| compound | zone-centre TO phonon [cm⁻¹], measured |
|---|---|
| Hg0.91Mn0.09Te (main lattice oscillator of several, 77 K) | 118 |
| GaN (β) | 553 |
| Ge (300 K) | 303 |
| NaBr (Fm-3m, NaCl type) | 135 |